Values from experiment

| compound | refractive index, measured |
|---|---|
| Al6Si2O13 (at 589 nm, mullite, least principal value) | 1.639 |
| YVO4 (Nd-doped, along c) | 2.168 |
| CaAl2O4(H2O)6 (at 589 nm, along c) | 1.507 |
| BaTiO3 (at 633 nm, tetragonal, in the basal plane) | 2.39 |
| PbSe (film, at 5100 nm) | 4.52 |
| NaFe9(OH)10(PO4)6(H2O)5 (at 589 nm, middle principal value) | 1.8 |
| CaSO4(H2O)0.5 (at 589 nm, hemihydrate, least principal value) | 1.559 |
| PCl5 (at 589 nm, tetragonal, in the basal plane) | 1.674 |
| NiSi (film, at 1549.8 nm, polycrystalline film) | 1.541 |
| C (at 600 nm, graphite, in the basal plane) | 2.8 |
| AlN (P63mc, at 400 nm, wurtzite) | 2.25 |
| Si (infrared transparent region) | 3.455 |
| Si (at 4300 nm) | 3.42 |
| BeSO4(H2O)4 (tetragonal, single value listed) | 1.472 |
| ZnS (F-43m, at 550 nm, zincblende, mean index) | 2.37 |
| NaCl (at 4300 nm) | 1.52 |
| Fe2O3 (at 500 nm, α) | 3.05 |
| CsI (8-12 um infrared band) | 1.74 |
| Ca2(PO4)Cl (at 589 nm, chlor-spodiosite, middle principal value) | 1.665 |
| Ca2BeSi2O7 (P-421m, at 589 nm, gugiaite, in the basal plane) | 1.664 |
| LiNbO3 (film, at 632.8 nm, melt-grown epitaxial film on LiTaO3, along c) | 2.207 |
| SiO2 (at 589 nm, β-quartz, in the basal plane, 853 K) | 1.533 |
| InN (in the vicinity of the band gap) | 3.05 |
| Ca4(PO4)2O (at 589 nm, hilgenstockite, middle principal value) | 1.645 |
| NaAlSi3O8 (at 589 nm, high albite, middle principal value) | 1.532 |
| NaSiLaO4 (at 589 nm, in the basal plane) | 1.867 |
| SiO2 (at 589 nm, cristobalite, single value for anisotropic crystal) | 1.48 |
| H2O (at 1e+06 nm, ice, 213 K) | 1.7807 |
| C (diamond, infrared window material) | 2.4 |
| SiO2 (at 589 nm, quartz, printed as n_beta though uniaxial) | 1.55 |
| CrPO4(H2O)6 (at 589 nm) | 1.56 |
| CdS (P63mc, at 10600 nm, greenockite, along c) | 2.225 |